Measurements on Ag ((111) face, fcc, for C6H6) yield a heat of adsorption of 0.69 eV.
Measurements on W (low coverage, for Rb) yield a heat of adsorption of 2.54 eV.